The band gap of Cu₄Al₃ is 0 eV, as it is metallic.

What is the band gap of Nb₃Al₂N? It has none, as it is a metal.

SrAl₁₂O₁₉ (Eg = 7.6 eV) is an insulator.

Th₃Al₂ has a band gap of 0 eV. It is a metal.